Measured properties

## PuO2 (Fm-3m, fluorite, for Pu-O)
Experimental results
bond length: 2.33 Å

## NH4Ag(SCN)2 (P21/c, within SCN ion, for C-N)
Experimental results
bond length: 1.095 Å

## LiNbO3 (longer of two Nb-O bond lengths, for Nb-O)
Experimental results
bond length: 2.11 Å

## Al0.45Ga0.55N (film, wurtzite, for Ga-N)
Experimental results
bond length: 1.9528 Å

## CaAs2O6 (P312, powder, PbSb2O6 type, for Ca-O)
Experimental results
bond length: 2.3 Å

## Sb2O3 (Fd-3m, senarmontite, for Sb-O)
Experimental results
bond length: 1.977 Å

## Pr2Si2O7 (P21/c, G-type, Si(1)-O(1) bridging bond, for Si-O)
Experimental results
bond length: 1.599 Å

## Rb (Im-3m, bcc, for Rb-Rb, 298 K)
Experimental results
bond length: 4.95 Å

## H2SeO3 (longest of three Se-O bonds, for Se-O)
Experimental results
bond length: 1.76 Å

## Fe7Se8 (NiAs-related hexagonal, for Fe-Fe, along c)
Experimental results
bond length: 2.94 Å

## Ca5(PO4)3F (apatite, mean over PO4 tetrahedron, for P-O)
Experimental results
bond length: 1.536 Å

## NiSO3(H2O)6 (R3, hexagonal, to water molecule II, for Ni-O)
Experimental results
bond length: 2.11 Å

## MgSiO3 (orthoenstatite, mean of tetrahedron, site SiA, for Si-O)
Experimental results
bond length: 1.628 Å

## Ti (for Ti-Ti)
Experimental results
bond length: 2.91 Å

## SrCoO3 (Pm-3m, cubic perovskite, for Co-O)
Experimental results
bond length: 1.915 Å

## Sr0.986Ba0.013Pb0.001SO4 (celestine, mean over sulphate tetrahedron, for S-O)
Experimental results
bond length: 1.474 Å

## Se (α-Se type, for Se-Se)
Experimental results
bond length: 2.32 Å

## BaFe12O19 (P63/mmc, magnetoplumbite, trigonal bipyramidal Fe(2)-O(3), for Fe-O)
Experimental results
bond length: 1.886 Å

## Nb3Sn (Pm-3n, A15, for Nb-Nb)
Experimental results
bond length: 2.65 Å

## ZnO (four-coordinate structure, for Zn-O)
Experimental results
bond length: 1.98 Å

## NiSeO4(H2O)6 (P41212, NiSO4.6H2O type, Ni-O(1), for Ni-O)
Experimental results
bond length: 2.04 Å

## Ba1.14Mo8O16 (triclinic, Mo(1)-O(4), regular clusters, for Mo-O)
Experimental results
bond length: 2.143 Å

## ZrAl2 (P63/mmc, C14, MgZn2 type Laves phase, for Zr-Al)
Experimental results
bond length: 3.08 Å

## Ac (Fm-3m, fcc, for Ac-Ac, 298 K)
Experimental results
bond length: 3.76 Å